Experimental results

Nb0.985Re0.015 (provisional smoothed values, annealed, 600 K) | measured | linear thermal expansion coefficient 7.8 10⁻⁶/K
Pd3Sn (500 K) | measured | linear thermal expansion coefficient 13.8 10⁻⁶/K